Values from experiment

By experiment, one obtains for TaSi2 a density of 9140 kg/m³.
By experiment, one obtains for Cu (electrotechnical grade, 293 K) a density of 8960 kg/m³.
By experiment, one obtains for AgCrO2 (R-3m) a density of 6850 kg/m³.
Measurements on Cd (P63/mmc, hcp, 293 K) yield a density of 8650 kg/m³.
Measurements on Al (100 K) yield a density of 2732 kg/m³.
Measurements on Pt (1000 K) yield a density of 21010 kg/m³.
By experiment, one obtains for P2O5 (molecular P4O10 form) a density of 2300 kg/m³.
By experiment, one obtains for UB12 (Fm-3m, UB12 type) a density of 5820 kg/m³.